How wide is the bandgap in Ag3SI (β)? It's about 1.11 eV. Eg(Ag2CrO4) = 1.8 eV.